| formula | density [g/cm³], measured |
|---|---|
| Si (diamond structure, 293 K) | 2.336 |
| Cu2CdSnSe4 (I-42m, stannite, 300 K) | 5.778 |